AgGaSe2 (long-wavelength electronic limit n_inf, extrapolated, in the basal plane) by measurement -> refractive index 2.617
Mn5(AsO4)2(OH)4 (at 589 nm, middle principal value) by measurement -> refractive index 1.81
Al2O3 (R-3c, sapphire, single value for birefringent gem) by measurement -> refractive index 1.77
Cu (at 365 nm, bulk) by measurement -> refractive index 1.0719
Cr (film, at 1100 nm) by measurement -> refractive index 4.53
Mg2(CO3)(HBO3)(H2O)5 (P2/m, at 589 nm, canavesite, least principal value) by measurement -> refractive index 1.485
Cu (at 400 nm, 298 K) by measurement -> refractive index 1.18
Pb(UO2)4(PO4)2(OH)4(H2O)7 (at 589 nm, renardite, least principal value) by measurement -> refractive index 1.715
ZnO (film, at 900 nm, Al-doped, sputtered, conductive) by measurement -> refractive index 1.58
Ca3Fe2O6(CaSO4)3(H2O)32 (at 589 nm, mean index of fine needles) by measurement -> refractive index 1.49
Cu(UO2)2(PO4)2(H2O)8 (at 589 nm, metatorbernite, in the basal plane) by measurement -> refractive index 1.623
Cd (at 488 nm, in the basal plane) by measurement -> refractive index 0.62
NH4NiPO4(H2O)6 (at 589 nm, greatest principal value) by measurement -> refractive index 1.534
NaF (film, visible region) by measurement -> refractive index 1.34
Na0.8Ca0.2Al1.2Si2.8O8 (at 589 nm, oligoclase (plagioclase, triclinic), least principal value) by measurement -> refractive index 1.538
Ca2B5O8(OH)2Cl (at 589 nm, parahilgardite, middle principal value) by measurement -> refractive index 1.636
CuGaS2 (I-42d, at 550 nm, in the basal plane) by measurement -> refractive index 2.763
CaCO3 (R-3c, at 630 nm, calcite, in the basal plane) by measurement -> refractive index 1.6557
YVO4 (at 589 nm, middle principal value) by measurement -> refractive index 2.0022
Al2O3 (R-3c, at 589 nm, corundum, mean refractive index of birefringent crystal) by measurement -> refractive index 1.76
SrCO3 (at 589 nm, strontianite, middle principal value) by measurement -> refractive index 1.664
Si (at 1000 nm) by measurement -> refractive index 3.572
SiO2 (C2/c, at 589 nm, coesite, greatest principal value) by measurement -> refractive index 1.597
CaLa2(SiO4)2 (at 589 nm, middle principal value) by measurement -> refractive index 1.88
BaCe2(CO3)3F2 (P63/mmc, at 589 nm, cordylite, in the basal plane) by measurement -> refractive index 1.764
CuBr (at 656 nm, cubic -43m) by measurement -> refractive index 2.09
SnO2 (at 589 nm, cassiterite, mean of principal indices) by measurement -> refractive index 2.029
SiO1.91N0.10 (amorphous, film, PECVD at 380 C, may contain hydrogen) by measurement -> refractive index 1.52
Ca3(VO4)2 (at 589 nm, middle principal value) by measurement -> refractive index 1.8919
NH4NaHPO4(H2O)4 (at 589 nm, monoclinic, least principal value) by measurement -> refractive index 1.439
Ca3Al2Si3O12 (Ia-3d, at 589 nm, grossular (garnet)) by measurement -> refractive index 1.75
KH2PO4 (at 400 nm, absolute, relative to vacuum, along c, 297.95 K) by measurement -> refractive index 1.4802